Values from experiment

By experiment, one obtains for CePd2Si2 a Néel temperature of 10.5 K.
By experiment, one obtains for AgFe3(SO4)2(OH)6 (jarosite) a Néel temperature of 60 K.
Measurements on PbFe0.5Ta0.5O3 (strongly sample dependent) yield a Néel temperature of 133 K.
By experiment, one obtains for Mn2SiO4 (Pnma, orthorhombic) a Néel temperature of 50 K.
Measurements on Na2MnFeF7 yield a Néel temperature of 94 K.
Measurements on MnSi (helical spin structure below this temperature) yield a Néel temperature of 29 K.
By experiment, one obtains for CsO2 (assignment as Neel point tentative) a Néel temperature of 9.6 K.
By experiment, one obtains for HoAl3 a Néel temperature of 9 K.